Reported measurements

By experiment, one obtains for H2O (hexagonal ice, from (c11-c12)/2) an elastic constant C66 of 3.4 GPa.